Pd (293 K) | experimental | thermal conductivity 0.7 W/(cm K)
Si (at the melting point, 1685 K) | experimental | thermal conductivity 0.22 W/(cm K)